Reported measurements

In the laboratory, C3N4 (powder, graphitic, 1s, sp2 carbon in N=C-N, for C, 298 K) shows a core-level binding energy of 287.9 eV.

According to lab measurements, Sr (4p3/2, for Sr) has a core-level binding energy of 20.3 eV.

According to lab measurements, WC (4f7/2, for W) has a core-level binding energy of 31.3 eV.

In the laboratory, Bi2WO6 (powder, orthorhombic, 1s, lowest of three fitted components, for O) shows a core-level binding energy of 530.2 eV.

In the laboratory, CsCl (3p3/2, for Cs) shows a core-level binding energy of 996.6 eV.

According to lab measurements, As (3d, for As) has a core-level binding energy of 41 eV.

According to lab measurements, AlPO4 (2p3/2, for P) has a core-level binding energy of 132.9 eV.

According to lab measurements, Cr3C2 (amorphous, film, 1s; film with Cr:C 1.5:1 and 2.5% oxygen, for C) has a core-level binding energy of 282.8 eV.

In the laboratory, NiO (1s, for O) shows a core-level binding energy of 530 eV.

In the laboratory, Sb (3d5/2, for Sb) shows a core-level binding energy of 528.2 eV.

In the laboratory, BaCO3 (film, 3d5/2, for Ba) shows a core-level binding energy of 780.8 eV.

In the laboratory, Pr (M5, for Pr) shows a core-level binding energy of 931 eV.

According to lab measurements, Pd (4p1/2, for Pd) has a core-level binding energy of 55.7 eV.

According to lab measurements, Cu0.6Pd0.4 (3p1/2, for Pd) has a core-level binding energy of 559.8 eV.

According to lab measurements, KClO3 (2p3/2, for Cl) has a core-level binding energy of 206.5 eV.

According to lab measurements, CuS (2p3/2, for Cu) has a core-level binding energy of 932.6 eV.

In the laboratory, Yb (5p, unsplit, for Yb) shows a core-level binding energy of 23 eV.

According to lab measurements, Gd (3p1/2, for Gd) has a core-level binding energy of 1689 eV.

In the laboratory, (NH4)3InF6 (3d5/2, for In) shows a core-level binding energy of 445.6 eV.

According to lab measurements, Ag (4p1/2, for Ag) has a core-level binding energy of 64.2 eV.

According to lab measurements, Tb4O7 (Tb(IV) 4f, ionization energy from vacuum level, for Tb) has a core-level binding energy of 27 eV.

In the laboratory, Rh (3d3/2, for Rh) shows a core-level binding energy of 312.3 eV.

In the laboratory, Na (2s, relative to vacuum level (work function added), for Na) shows a core-level binding energy of 65.7 eV.

In the laboratory, In (3s1/2, for In) shows a core-level binding energy of 826 eV.